Reported measurements

Experiments find that AlPO4 (powder, low-cristobalite, along a) has a linear thermal expansion coefficient of 27 10⁻⁶/K.